{"formula": "P2O5 (at 589 nm, tetragonal, along c)", "source": "experimental", "refractive index": 1.624}
{"formula": "Mg3Si4O10(OH)2 (C2/c, at 589 nm, talc, least principal value)", "source": "experimental", "refractive index": 1.539}
{"formula": "Ge (at 6250 nm)", "source": "experimental", "refractive index": 4.01}
{"formula": "FeTa2O6 (at 589 nm, tantalite, natural mineral, middle principal value)", "source": "experimental", "refractive index": 2.32}
{"formula": "Si (infrared ATR material)", "source": "experimental", "refractive index": 3.4}
{"formula": "LiAlSi4O10 (at 589 nm, petalite, natural crystal, greatest principal value)", "source": "experimental", "refractive index": 1.516}
{"formula": "CsCl (Fm-3m, at 589 nm, B1, high-temperature form)", "source": "experimental", "refractive index": 1.534}
{"formula": "CaAl2Si2O8 (at 589 nm, anorthite, mineral, up to 10% albite, middle principal value)", "source": "experimental", "refractive index": 1.58}
{"formula": "Ba0.39Sr0.61Nb2O6 (at 1064.2 nm, in the basal plane)", "source": "experimental", "refractive index": 2.25}
{"formula": "NaPO3(H2O)2 (at 589 nm, in the basal plane)", "source": "experimental", "refractive index": 1.441}
{"formula": "C (amorphous, film, at 2000 nm, sputtered a-C, 38% sp3)", "source": "experimental", "refractive index": 3.15}
{"formula": "PbO (at 589 nm, litharge, single mean value for anisotropic crystal)", "source": "experimental", "refractive index": 2.66}
{"formula": "SiO2 (at 656 nm, α-quartz, along c)", "source": "experimental", "refractive index": 1.5509}
{"formula": "CuCl (F-43m, at 589 nm, nantokite, synthetic)", "source": "experimental", "refractive index": 1.93}
{"formula": "Ca(OCl)2 (at 589 nm, least principal value)", "source": "experimental", "refractive index": 1.545}
{"formula": "Rb (film, at 253.6 nm)", "source": "experimental", "refractive index": 1.031}
{"formula": "VO2 (film, at 1540 nm, metallic state, above the transition near 61 C)", "source": "experimental", "refractive index": 2.16}
{"formula": "ThO2 (film, at 633 nm, 74.3 nm thick film)", "source": "experimental", "refractive index": 1.831}
{"formula": "NaSmF4 (P-6, hexagonal, along c)", "source": "experimental", "refractive index": 1.516}
{"formula": "GaSb (at 3000 nm)", "source": "experimental", "refractive index": 3.898}
{"formula": "CdTe (F-43m, at 27950 nm, zincblende)", "source": "experimental", "refractive index": 2.53}
{"formula": "ZrSiO4 (at 589 nm, zircon, least principal value)", "source": "experimental", "refractive index": 1.923}
{"formula": "ZnSe (at 1500 nm, Irtran 4 material)", "source": "experimental", "refractive index": 2.456}
{"formula": "LiTaO3 (at 600 nm, in the basal plane)", "source": "experimental", "refractive index": 2.176}